Experimental results

By experiment, one obtains for Al2O3 (film, oxide film of aluminium electrolytic capacitor) a static permittivity of 8.4.

By experiment, one obtains for NH4H2PO4 (33 component, along c) a static permittivity of 15.

Measurements on (NH4)2H3IO6 (trigonal, in the basal plane, 298 K) yield a static permittivity of 143.

Measurements on Sr3NbGa3Si2O14 (langasite type, along a, 298 K) yield a static permittivity of 12.

By experiment, one obtains for SnO2 (cassiterite, at 400 MHz) a static permittivity of 13.

Measurements on BaO (at 60 Hz to 60 MHz, 248 to 333 K) yield a static permittivity of 34.

By experiment, one obtains for ZrTiO4 (ceramic, furnace-cooled (low) form) a static permittivity of 40.

Measurements on Gd2(MoO4)3 (constant stress, 298 K) yield a static permittivity of 10.

By experiment, one obtains for GaN (wurtzite) a static permittivity of 8.9.

By experiment, one obtains for SrTiO3 (at 1 kHz) a static permittivity of 349.

Measurements on BaTiO3 (tetragonal, constant stress, poled multidomain, 90° domain size 100 um, along [111], 298 K) yield a static permittivity of 1980.

Measurements on Ba3ZnTa2O9 (ceramic, perovskite, microwave, sintered 1350 C, 120 h, density 7.73 g/cm3) yield a static permittivity of 30.

By experiment, one obtains for SrHf0.5Ti0.5O3 (film, epitaxial film, grown at 750 °C) a static permittivity of 63.

By experiment, one obtains for CaSO4 (anhydrite, at about 100 MHz, along c) a static permittivity of 6.3.

Measurements on GaAs (at THz frequencies) yield a static permittivity of 13.

By experiment, one obtains for Ba0.8Sr0.2TiO3 (ceramic, tetragonal, 298 K) a static permittivity of 830.

By experiment, one obtains for CaMgSi2O6 (ceramic, at 8-12 GHz, corrected for porosity) a static permittivity of 8.3.

By experiment, one obtains for Ba3ZnNb1.75Sb0.25O9 (ceramic, at 5.4 GHz) a static permittivity of 36.

Measurements on Bi0.5Pb0.5Sm0.05Fe0.45Ti0.5O3 (ceramic, tetragonal perovskite, at 100 kHz, 298 K) yield a static permittivity of 457.

Measurements on MgO (10 kHz to 1 MHz, 298 K) yield a static permittivity of 9.7.

Measurements on Sr2Bi4Ti5O18 (ceramic, hot-forged, grain-oriented (F about 0.90), field perpendicular to forging axis, 298 K) yield a static permittivity of 392.

By experiment, one obtains for BaTiO3 (in the basal plane) a static permittivity of 2000.

Measurements on Ba0.94Ca0.06Ti0.9Sn0.1O3 (ceramic, R-O-T phase boundary, 298 K) yield a static permittivity of 6700.

By experiment, one obtains for ZnO a static permittivity of 11.

Measurements on Ba0.94Ca0.06Ti0.925Zr0.075O3 (ceramic, rhombohedral-orthorhombic phase boundary, 298 K) yield a static permittivity of 1800.

By experiment, one obtains for SiO2 (amorphous, fused quartz, microwave frequency) a static permittivity of 3.8.

By experiment, one obtains for Sr(Nd0.5Nb0.5)O3 (ceramic, microwave) a static permittivity of 37.

By experiment, one obtains for K2O (at 450 MHz) a static permittivity of 16.

Measurements on LaTiTaO6 (ceramic, aeschynite, at microwave frequency) yield a static permittivity of 24.

By experiment, one obtains for CaSO4(H2O)2 (gypsum, largest value in the (010) plane) a static permittivity of 9.9.

Measurements on Pb0.85Sr0.15ZrO3 (ceramic, orthorhombic perovskite, approximate) yield a static permittivity of 81.

Measurements on PbMg0.2233Nb0.4467Ti0.33O3 (constant stress, poled along [001], along [001], 298 K) yield a static permittivity of 8200.